{"formula": "Mo (800 K)", "source": "experimental", "resistivity [μΩ cm]": 18}
{"formula": "Mg2Al3", "source": "experimental", "resistivity [μΩ cm]": 38}
{"formula": "Au (electrical conductivity, 300 K)", "source": "experimental", "resistivity [μΩ cm]": 2.3}
{"formula": "UN0.82C0.18 (298 K)", "source": "experimental", "resistivity [μΩ cm]": 132}
{"formula": "Po (273 K)", "source": "experimental", "resistivity [μΩ cm]": 42}
{"formula": "Cs (Im-3m, bcc, ideal resistivity, impurity part subtracted, 273.15 K)", "source": "experimental", "resistivity [μΩ cm]": 19}
{"formula": "Pt0.779Rh0.221", "source": "experimental", "resistivity [μΩ cm]": 20}
{"formula": "TiC (73 K)", "source": "experimental", "resistivity [μΩ cm]": 148}
{"formula": "NbB (orthorhombic, electron-beam melted and zone-refined)", "source": "experimental", "resistivity [μΩ cm]": 9.7}
{"formula": "Au0.057Pd0.943 (300 K)", "source": "experimental", "resistivity [μΩ cm]": 14}
{"formula": "Pt (fcc)", "source": "experimental", "resistivity [μΩ cm]": 11}
{"formula": "As (electrical conductivity)", "source": "experimental", "resistivity [μΩ cm]": 33}
{"formula": "Pt0.78Rh0.22 (composition converted from 13 wt% Rh, 293 K)", "source": "experimental", "resistivity [μΩ cm]": 19}
{"formula": "Y (hcp, 298 K)", "source": "experimental", "resistivity [μΩ cm]": 60}
{"formula": "Cr (473 K)", "source": "experimental", "resistivity [μΩ cm]": 20}
{"formula": "Th (Fm-3m, fcc, 298 K)", "source": "experimental", "resistivity [μΩ cm]": 13}
{"formula": "Ag (conductivity, 673 K)", "source": "experimental", "resistivity [μΩ cm]": 3.8}
{"formula": "Ni0.87Fe0.08Mo0.05 (demagnetized state, 298 K)", "source": "experimental", "resistivity [μΩ cm]": 72}
{"formula": "Er (77 K)", "source": "experimental", "resistivity [μΩ cm]": 43}
{"formula": "Mg (293 K)", "source": "experimental", "resistivity [μΩ cm]": 4.7}
{"formula": "NbC (cubic)", "source": "experimental", "resistivity [μΩ cm]": 51}
{"formula": "Ag0.904Cd0.096", "source": "experimental", "resistivity [μΩ cm]": 4.3}
{"formula": "Cu0.2836Ni0.7164 (350 K)", "source": "experimental", "resistivity [μΩ cm]": 45}
{"formula": "Sc (273 K)", "source": "experimental", "resistivity [μΩ cm]": 44}